Values from experiment

- La2Zr2O7 (ceramic): static permittivity (measured) 25
- Bi12GeO20 (clamped (constant strain), 300 K): static permittivity (measured) 38.7
- Mg1.8Ni0.2Al4Si5O18 (ceramic, microwave frequency): static permittivity (measured) 6.1
- Si3N4 (amorphous, film): static permittivity (measured) 7.1
- BeO (ceramic, at 1 MHz, 99.5% purity beryllia): static permittivity (measured) 6.7
- Ba3MgNb0.125Sb1.875O9 (ceramic, at 7.25 GHz): static permittivity (measured) 15
- BaTiO3 (tetragonal, constant stress, engineered neutral domains, domain size 14 um, along [111], 298 K): static permittivity (measured) 1962
- ErTiTaO6 (ceramic, euxenite, at microwave frequency): static permittivity (measured) 20.6
- CaMg(CO3)2 (dolomite, at 75 cm wavelength (400 MHz), in the basal plane): static permittivity (measured) 7.8
- La2CoTiO6 (ceramic, microwave frequency): static permittivity (measured) 23
- TiO2 (P42/mnm, rutile, at 100 MHz, critically dependent on stoichiometry, along c, 290 to 295 K): static permittivity (measured) 170
- HfO2 (film, monoclinic, approximate value, polycrystalline film): static permittivity (measured) 18
- TiO2 (P42/mnm, rutile, at 5.5 GHz, in the basal plane, 299 K): static permittivity (measured) 85.7
- (Pb0.94Sr0.06)(Ti0.47Zr0.53)O3 (ceramic, poled, perpendicular to poling axis, constant stress (free)): static permittivity (measured) 1475
- Ca0.7La0.3Ti0.7Al0.3O3 (ceramic, microwave frequency): static permittivity (measured) 44
- Ba(Nd0.95Bi0.05)2Ti4O12 (ceramic, microwave frequency): static permittivity (measured) 90